By experiment, one obtains for CeSi2 (GdSi2 type, along b) a unit cell of b = 4.13 Å. Measurements on KMg3AlSi3O10(OH)2 (phlogopite 3T) yield a unit cell of a = 5.314 Å, c = 30.48 Å.